{"formula": "W (Im-3m, (001) face, bcc, along [110])", "source": "measured", "Knoop hardness [kgf/mm²]": 337}
{"formula": "SiC (P63mc, (11-20) face, 6H, 100 g load, indenter perpendicular to c axis)", "source": "measured", "Knoop hardness [kgf/mm²]": 2717}
{"formula": "MgAl2O4 (Fd-3m, ceramic, spinel, approximate)", "source": "measured", "Knoop hardness [kgf/mm²]": 1600}
{"formula": "Cd (100 g load, mechanically polished)", "source": "measured", "Knoop hardness [kgf/mm²]": 23.1}
{"formula": "MnS (Fm-3m, (001) face, rocksalt, along [100])", "source": "measured", "Knoop hardness [kgf/mm²]": 164}
{"formula": "CaCO3 (R-3c, calcite, 100 g load)", "source": "measured", "Knoop hardness [kgf/mm²]": 135}
{"formula": "Mo2C ((10-12) face, 100 g load, long diagonal 45 deg to a1, as-grown, 298 K)", "source": "measured", "Knoop hardness [kgf/mm²]": 1420}
{"formula": "Ge", "source": "measured", "Knoop hardness [kgf/mm²]": 850}
{"formula": "SiO2 (amorphous, 200 g load, machined surface)", "source": "measured", "Knoop hardness [kgf/mm²]": 461}
{"formula": "MgO", "source": "measured", "Knoop hardness [kgf/mm²]": 692}
{"formula": "Al2O3 (R-3c, corundum (ruby), ruby, about 0.05% Cr)", "source": "measured", "Knoop hardness [kgf/mm²]": 2000}
{"formula": "ZnS (Cleartran grade)", "source": "measured", "Knoop hardness [kgf/mm²]": 160}
{"formula": "SiC (ceramic, 100 g load, dense direct-bonded)", "source": "measured", "Knoop hardness [kgf/mm²]": 2740}
{"formula": "MnS (Fm-3m, (001) face, rocksalt, along [100])", "source": "measured", "Knoop hardness [kgf/mm²]": 122}
{"formula": "SrTiO3 (cubic)", "source": "measured", "Knoop hardness [kgf/mm²]": 595}
{"formula": "Cr3C2 (orthorhombic)", "source": "measured", "Knoop hardness [kgf/mm²]": 2300}
{"formula": "Fe (Im-3m, (111) face, bcc, along [11-2])", "source": "measured", "Knoop hardness [kgf/mm²]": 214}
{"formula": "Y3Al5O12", "source": "measured", "Knoop hardness [kgf/mm²]": 1350}
{"formula": "SiO2 (flint)", "source": "measured", "Knoop hardness [kgf/mm²]": 820}
{"formula": "B (vapor deposited)", "source": "measured", "Knoop hardness [kgf/mm²]": 2690}
{"formula": "Al2O3 (ceramic, HK0.1 load, >99% pure)", "source": "measured", "Knoop hardness [kgf/mm²]": 1930}
{"formula": "Cu (polycrystal, 50 g load, vacuum-annealed)", "source": "measured", "Knoop hardness [kgf/mm²]": 34.1}
{"formula": "C (Fd-3m, diamond, 298 K)", "source": "measured", "Knoop hardness [kgf/mm²]": 7000}
{"formula": "KCl (5 g load, grown from aqueous solution at 1 g, 298 K)", "source": "measured", "Knoop hardness [kgf/mm²]": 17.5}